Reported measurements

Experiments find that K (heat of sublimation) has a cohesive energy of 0.93 eV per atom.
Experiments find that Ga2O3 (β, monoclinic, 0 K) has a cohesive energy of 4.9031 eV per atom.
Experiment gives Na (bcc) a cohesive energy of 1.1 eV per atom.
Experiments find that InI3 has a cohesive energy of 2.06 eV per atom.
Experiments find that Sc2Te3 has a cohesive energy of 4.38 eV per atom.
Experiments find that N2 (solid) has a cohesive energy of 4.91 eV per atom.
Experiments find that SnS2 has a cohesive energy of 3.49 eV per atom.
Experiments find that K (standard enthalpy of sublimation) has a cohesive energy of 0.92 eV per atom.